{"formula": "BaLa4Ti4O15 (P-3c1, ceramic, microwave frequency, textured ceramic with [001] grain orientation)", "source": "experimental", "static permittivity": 53}
{"formula": "SiC (microwave frequency)", "source": "experimental", "static permittivity": 10}
{"formula": "Na0.5K0.5NbO3 (component 11, poled)", "source": "experimental", "static permittivity": 938}
{"formula": "K3PO4 (at 2 MHz)", "source": "experimental", "static permittivity": 7.8}
{"formula": "CaTiO3 (polycrystal, at 1 MHz, 298 K)", "source": "experimental", "static permittivity": 150}
{"formula": "Y2BaCuO5 (Pnma, ceramic, microwave frequency, cold isostatically pressed)", "source": "experimental", "static permittivity": 8.3}
{"formula": "AlN (constant stress, along c)", "source": "experimental", "static permittivity": 9.5}
{"formula": "BaSO4 (orthorhombic, along [010], 298 K)", "source": "experimental", "static permittivity": 13}
{"formula": "LiNbO3 (trigonal 3m, in the basal plane, 298 K)", "source": "experimental", "static permittivity": 85}
{"formula": "HBr (III, 70 K)", "source": "experimental", "static permittivity": 32}
{"formula": "MgO (approximate)", "source": "experimental", "static permittivity": 10}
{"formula": "SiO (film, at 1-1000 kHz, evaporated film)", "source": "experimental", "static permittivity": 6}
{"formula": "MgAl2O4", "source": "experimental", "static permittivity": 8.2}
{"formula": "K0.6Ba0.4Ga1.4Ge2.6O8 (P21/c, ceramic, P21/a, at ~13 GHz, 98% dense)", "source": "experimental", "static permittivity": 6.1}
{"formula": "BaTiO3 (film, electron-beam evaporated above 600 C, 0.46 um thick)", "source": "experimental", "static permittivity": 820}
{"formula": "Mg4Ta2O9 (ceramic, microwave frequency)", "source": "experimental", "static permittivity": 10}
{"formula": "(K0.5Na0.5NbO3)0.95(BaTiO3)0.05 (ceramic)", "source": "experimental", "static permittivity": 1060}
{"formula": "PbYb0.3Nb0.3Ti0.4O3 (film, epitaxial film, out-of-plane, along [111])", "source": "experimental", "static permittivity": 1300}
{"formula": "KH2PO4 (small alternating voltage, along a, 298 K)", "source": "experimental", "static permittivity": 42}
{"formula": "NdTiTaO6 (ceramic, aeschynite, at microwave frequency)", "source": "experimental", "static permittivity": 43}
{"formula": "Ba2NaNb5O15 (along a, 303 K)", "source": "experimental", "static permittivity": 246}
{"formula": "SrZrO3 (ceramic, perovskite)", "source": "experimental", "static permittivity": 30}
{"formula": "Bi12SiO20", "source": "experimental", "static permittivity": 56}
{"formula": "RbBr (300 K)", "source": "experimental", "static permittivity": 4.9}
{"formula": "BaTiO3 (ceramic, poled, free (constant stress), parallel to poling direction)", "source": "experimental", "static permittivity": 1900}
{"formula": "Ge (low audio frequency, representative value, 298 K)", "source": "experimental", "static permittivity": 16}
{"formula": "BaFeF4 (at 100 MHz, along c, 298 K)", "source": "experimental", "static permittivity": 8}
{"formula": "Sc2O3 (cubic)", "source": "experimental", "static permittivity": 13}
{"formula": "NiWO4 (eps22, 5 to 500 kHz, along b, 298 K)", "source": "experimental", "static permittivity": 14}
{"formula": "ZrO2 (film, rf-sputtered gate insulator, room-temperature process)", "source": "experimental", "static permittivity": 25}
{"formula": "CdI2 (in the basal plane)", "source": "experimental", "static permittivity": 13}
{"formula": "Ba0.48Sr0.32Nd0.2Mg0.1Ti0.9O3 (ceramic, at 2.68 GHz, sintered at 1500 C)", "source": "experimental", "static permittivity": 198}